Reported measurements

According to lab measurements, Cd4SiSe6 (incongruent) has a melting point of 1143 °C.
According to lab measurements, TiCl2 (P-3m1, CdI2 type) has a melting point of 1035 °C.
According to lab measurements, Ir has a melting point of 2455 °C.
In the laboratory, HfC0.905 (maximum melting point, at 47.5 at.% C) shows a melting point of 3830 °C.
According to lab measurements, PuFO (fcc) has a melting point of 1637 °C.
According to lab measurements, NaHSO4(H2O) (monoclinic) has a melting point of 58.5 °C.
In the laboratory, K3AlF6 shows a melting point of 991 °C.
In the laboratory, LiErF4 shows a melting point of 820 °C.
According to lab measurements, Rh (fcc) has a melting point of 1960 °C.
In the laboratory, Tl2SiSe3 (congruent) shows a melting point of 560 °C.
According to lab measurements, CaS has a melting point of 2500 °C.
In the laboratory, In7SbTe6 (incongruent) shows a melting point of 555 °C.
According to lab measurements, Li2Si2O5 (incongruent) has a melting point of 1030 °C.
According to lab measurements, CuInP2Se6 (trigonal, incongruent) has a melting point of 642 °C.
In the laboratory, Ca2Sn shows a melting point of 1122 °C.
According to lab measurements, CuInP2Se6 (incongruent) has a melting point of 642 °C.